{"formula": "W0.75Re0.25 (25 wt% Re, 1273 K)", "source": "measured", "resistivity [μΩ cm]": 54.7}
{"formula": "Fe0.717Al0.283 (16 wt% Al)", "source": "measured", "resistivity [μΩ cm]": 150}
{"formula": "Cu (polycrystal, wire, given as conductivity, 288 K)", "source": "measured", "resistivity [μΩ cm]": 1.742}
{"formula": "Li (293 K)", "source": "measured", "resistivity [μΩ cm]": 9.446}
{"formula": "Cu (99.995% pure, 78 K)", "source": "measured", "resistivity [μΩ cm]": 0.24}
{"formula": "Ho (polycrystal, residual resistivity subtracted, 200 K)", "source": "measured", "resistivity [μΩ cm]": 64}
{"formula": "Co (film)", "source": "measured", "resistivity [μΩ cm]": 12}
{"formula": "TiN (film, 150 nm film on SiO2, sputtered at 500 C in 20% N2)", "source": "measured", "resistivity [μΩ cm]": 12.4}
{"formula": "Co38Ni30.4Fe7.6B18Si6 (amorphous)", "source": "measured", "resistivity [μΩ cm]": 120}
{"formula": "Fe0.737Si0.164Al0.099", "source": "measured", "resistivity [μΩ cm]": 80}
{"formula": "Au0.982Pd0.018 (99 wt% Au, 100 K)", "source": "measured", "resistivity [μΩ cm]": 1.31}
{"formula": "Cu0.706Zn0.294 (composition converted from weight percent)", "source": "measured", "resistivity [μΩ cm]": 6.2}